When Co (sublimation enthalpy at 298 K, 298 K) is measured, the cohesive energy is 427 kJ/mol.
When Ba (enthalpy of sublimation) is measured, the cohesive energy is 175 kJ/mol.
When B (sublimation enthalpy to atoms) is measured, the cohesive energy is 565 kJ/mol.
When Fe (enthalpy of sublimation) is measured, the cohesive energy is 416 kJ/mol.
When As (sublimation enthalpy to atoms) is measured, the cohesive energy is 302 kJ/mol.
Researchers measured Au and found that its cohesive energy is 366 kJ/mol.
Researchers measured Mo (sublimation enthalpy at 298 K, 298 K) and found that its cohesive energy is 659 kJ/mol.
Researchers measured B (enthalpy of atomisation at 25 C, 298 K) and found that its cohesive energy is 565 kJ/mol.